For Cs2Ag2SnS4, Eg = 2.72 eV.

In4S5 is a semiconductor with a band gap of about 0.9 eV.